What is the band gap of BiFeWO6? It is about 2.35 eV.

How wide is the band gap in Ni0.5Zn0.5Fe2O4? It's 2.02 eV.

Neodymium ferrite is known to have a band gap of 2.06 eV.

CeFeGe3 is a metallic conductor, and has no band gap.